Values from experiment

composition & method & density [g/cm³] \\
\hline
Ca14Nb2(Si2O7)4O6F2 (Pc, niocalite, measured specific gravity, natural crystal) & experiment & 3.32 \\
Cd0.9Zn0.1Te (F-43m, zincblende) & experiment & 5.78 \\
Al (polycrystal, EC-0 conductor grade, annealed) & experiment & 2.7 \\
Mn2Hg5 (specific gravity, pressed amalgam residue) & experiment & 12.823 \\
CuHo3.33Pb1.5S7 (monoclinic, calculated from X-ray cell) & experiment & 6.34 \\
Cu2SnTe3 (tetragonal) & experiment & 6.21 \\
CsI (given as specific gravity) & experiment & 4.526 \\
Pb6As2O7Cl4 (heliophyllite) & experiment & 6.885 \\
Pr (99.8% pure) & experiment & 6.765 \\
Sb2S3 (Pnma, stibnite) & experiment & 4.63 \\
Bi0.8Pr0.2FeO3 (ceramic, X-ray density, nominal composition, minor impurity phases present) & experiment & 8.1 \\
LiNbO3 (R3c) & experiment & 4.648 \\
NiI2 & experiment & 5.83 \\
NaCl (theoretical density) & experiment & 2.16 \\
AgCd2GaS4 (orthorhombic, from X-ray cell) & experiment & 4.726 \\
Ca3Fe2Si3O12 (demantoid garnet) & experiment & 3.801 \\
RhGe1.5Se1.5 (skutterudite-type, 298 K) & experiment & 7.03 \\
K3Mn2Cl7 (I4/mmm, K3Mn2Cl7 type, tetragonal) & experiment & 2.45 \\
Ce2S3 & experiment & 5.19 \\
CsAl(H2AsO4)2(HAsO4) (monoclinic, calculated from X-ray cell) & experiment & 3.756 \\
Mn(OH)2 (hexagonal, 298 K) & experiment & 3.26 \\
La3Ni2B2N3 (tetragonal, calculated from X-ray cell) & experiment & 6.942 \\
Sr3GaN3 (hexagonal, 235 K) & experiment & 4.616 \\
MgFe(SO4)2(OH)(H2O)7 (botryogen) & experiment & 2.1 \\
FeSe2 (Pnnm, ferroselite, calculated from measured cell) & experiment & 7.139 \\
Mo2NiB2 & experiment & 8.4 \\
Y4Si3O12 & experiment & 4.39 \\
MnSO4(H2O)5 (P-1) & experiment & 2.03 \\
BeMg3Al8O16 (taaffeite, natural gem, specific gravity) & experiment & 3.61 \\
Al2O3 (amorphous, film, ALD film) & experiment & 3.1 \\
Se (293 K) & experiment & 4.808 \\
Mn7(OH)2Si3O12 (leucophenicite) & experiment & 3.85 \\